compound & method & elastic constant C44 [GPa] \\
\hline
Nb0.079Mo0.921 (Im-3m, bcc, 300 K) & experiment & 102.3 \\
V (Im-3m, bcc, 298 K) & experiment & 43.2 \\
Fe (low reliability, 80 K) & experiment & 121.48 \\
CsI (Pm-3m, CsCl type, adiabatic, 298 K) & experiment & 6.29 \\